Laboratory data

Experiments find that Ni44Co6Mn40Sn10 (monoclinic martensite) has a unit cell of a = 4.407 Å, b = 5.643 Å, c = 21.69 Å.
Experiments find that Li2CoSiO4 (Pmn21 orthorhombic, prepared by hydrothermal reaction) has a unit cell of a = 6.267 Å, b = 5.37 Å, c = 4.939 Å.
Experiment gives Cs2LiErBr6 (Fm-3m, elpasolite (cubic K2NaAlF6 type)) a unit cell of a = 11.021 Å.
Experiments find that Cu9S5 (digenite, cubic subcell edge, superstructure cell is 5a or 6a, quenched from above 350 C) has a unit cell of a = 5.54 Å.